| composition | unit cell, lab-measured |
|---|---|
| Ca(Yb0.5Ta0.5)O3 (monoclinic) | a = 4.01 Å, b = 4 Å, c = 4.01 Å |